Table 8. Band-gap energy of some solids
Material	Eg (eV)
Al1.04In0.96P2	2.3
NpAl2	0
Al2Y	0
dodecacalcium hepta-aluminate	7.0